Experimental results

Experiments find that C2N2 (triple point) has a melting point of -28 °C.